Laboratory data

formula	refractive index (measured)
NaFePO4 (Pnma, at 589 nm, maricite, natural mineral, middle principal value)	1.695
Ca2B6O11(H2O)5 (at 589 nm, colemanite, single value listed)	1.59
Ca5(PO4)3F (at 589 nm, fluorapatite, natural mineral, colorless, Sweden, in the basal plane)	1.634
GeS2 (amorphous, film, at 632.8 nm, before light exposure, film under 100 nm thick)	2.131
FePO4(H2O)3 (at 589 nm, koninckite, middle principal value)	1.65
Ca5Si6O16(OH)2 (at 589 nm, 9 Å tobermorite (riversideite), orthorhombic, middle principal value)	1.601
Pb5(AsO3)3Cl (at 486 nm, finnemanite, in the basal plane)	2.3634
Al2(UO2)3(PO4)2(OH)6(H2O)10 (at 589 nm, phuralumite, biaxial crystal)	1.616
AsI3 (at 589 nm, hexagonal, approximate, along c)	2.23
CaCO3 (at 589.3 nm, along c)	1.4864
Y3Al5O12 (at 1064 nm, doped with 1 at.% Nd, 298 K)	1.82
Ba(ClO4)2(H2O)3 (at 589 nm, greatest principal value)	1.533
NH4H2PO4 (at 579.065 nm, relative to air, along c, 298 K)	1.4793
BaSi2O5 (at 589 nm, sanbornite, least principal value)	1.598
CuCl (at 694-773 nm, 15 K)	1.94
FePO4 (at 589 nm, middle principal value)	1.75
Mg2SiO4 (at 589 nm, forsterite, natural, 0-10 mol% fayalite, least principal value)	1.635
(NH4)2Cd(NH3)3(H2O)(SO4)2 (at 589 nm, middle principal value)	1.493
Al2O3 (sapphire, 0.1 wt% Ti-doped)	1.76
SiO2 (at 2053.1 nm, hexagonal, along c, 291 K)	1.5282
CsI (at 540 nm, Tl-activated)	1.8
Na2SiO3(H2O)9 (Ibca, at 589 nm, orthorhombic, middle principal value)	1.455
CaC2O4(H2O) (P21/c, at 589 nm, whewellite, middle principal value)	1.553
Cu2Mg2(CO3)(OH)6(H2O)2 (at 589 nm, callaghanite, least principal value)	1.559